Experimental results

composition	refractive index (measured)
CaCO3 (Pnma, at 656 nm, aragonite, middle principal value)	1.6778
Li2O (Fm-3m, at 589 nm, antifluorite (C1))	1.644
CaCO3 (R-3c, at 2172 nm, calcite, in the basal plane, 291 K)	1.621
MgO (ceramic, at 3000 nm, hot pressed)	1.692
CuAlSe2 (at 1500 nm, along c)	2.4852
Ca(UO2)4(AsO4)2(OH)4(H2O)6 (at 589 nm, arsenuranylite, greatest principal value)	1.766
PbSbO2Cl (at 671 nm, nadorite, lithium light)	2.35
ZnSO4(H2O)7 (P212121, at 589 nm, goslarite, artificial crystals, middle principal value)	1.4801
Ge30Se70 (amorphous, at 1550 nm, bulk glass)	2.389
MgCa3(SiO4)2 (at 589 nm, least principal value)	1.706
K2Fe(SO4)2(H2O)4 (at 589 nm, middle principal value)	1.501
BPO4 (at 589 nm, cristobalite type, in the basal plane)	1.5947
Y2GeO5 (at 589 nm, least principal value)	1.832
(CaSiO3)(CaCO3)(CaSO4)(H2O)15 (at 589 nm, thaumasite, relative to air, in the basal plane)	1.503
PbSiO3 (Pc, at 589 nm, alamosite, middle principal value)	1.961
GeS2 (least principal value)	2.25